Measured properties

RbAlSiO4 (Pna21, mean, for Al-O) | experimental | bond length 1.74 Å
MgSe (Fm-3m, NaCl type (B1), for Mg-Se) | experimental | bond length 2.732 Å
Eu2(OH)4SO4 (C2/m, powder, shortest of several distances, for Eu-O) | experimental | bond length 2.388 Å
NaRbS (P4/nmm, PbFCl type, for Na-S) | experimental | bond length 2.816 Å
(NH4)2CrO4 (C2/m, monoclinic, shortest Cr-O bond, uncorrected for librational motion, for Cr-O) | experimental | bond length 1.641 Å
TlSe (Tl(III)-Se in tetrahedral chains, for Tl-Se) | experimental | bond length 2.68 Å
C60 (fcc, C=C double bond within molecule, for C-C) | experimental | bond length 1.391 Å
Cr1.040Fe1.960O4 (Fd-3m, powder, spinel, mean over mixed cations on tetrahedral A site, for A-O, 298 K) | experimental | bond length 1.89 Å
Ag4P2S7 (C2/c, average, Ag(2) site, for Ag-S) | experimental | bond length 2.65 Å
Be3Al2Si6O18 (beryl, mean over octahedral site, for Al-O) | experimental | bond length 1.906 Å
CsNb6I11 (average M-M distance within the M6 cluster, for Nb-Nb) | experimental | bond length 2.826 Å
Al4.5Si1.5O9.75 (Pbam, 3/2-mullite, tetrahedral T-O1, mixed Al/Si site, average structure, for (Al,Si)-O) | experimental | bond length 1.7 Å
LiI (for Li-I) | experimental | bond length 3.02 Å
TaSe3 (P21/m, TaSe3 type, monoclinic, shortest of several Ta-Se distances, Ta II-Se(3), for Ta-Se) | experimental | bond length 2.6 Å
CePO4 (P21/c, monazite, average, 8-coordinate Ce, for Ce-O) | experimental | bond length 2.51 Å
Gd (cph, for Gd-Gd) | experimental | bond length 3.56 Å
VSb (NiAs type, for V-Sb) | experimental | bond length 2.815 Å
Os (P63/mmc, hcp, for Os-Os, 298 K) | experimental | bond length 2.68 Å
Cu3N (Pm-3m, for Cu-N) | experimental | bond length 1.91 Å
Mg3Al2Si3O12 (Ia-3d, garnet, eight-fold site, longer set of four, for Mg-O) | experimental | bond length 2.343 Å
Si0.6C0.4 (amorphous, film, PECVD film from SiH4/CH4/H2, Gaussian fit of first RDF peak, for C-C) | experimental | bond length 1.45 Å
LiNH2 (I-4, tetragonal, for N-H) | experimental | bond length 0.942 Å
Ti5O9 (P-1, triclinic, shortest Ti-O bond, Ti(5)-O(5), for Ti-O, 298 K) | experimental | bond length 1.8425 Å
B (for B-B) | experimental | bond length 1.67 Å